formula	density (experimental) [g/cm³]
KNiF3 (Pm-3m, cubic perovskite, 298 K)	3.986
Tl2S	8.5
SiC (film, coating layer in TRISO fuel particle)	3.21
Na2Ca2(Al6Si9O30)(H2O)8 (mesolite, specific gravity)	2.26
TaS2 (β, hexagonal)	7.05
Ta2B (I4/mcm, C16)	15.18
CoSO4(H2O)7 (bieberite, 298 K)	1.948
SrTiO3 (given as specific gravity)	5.13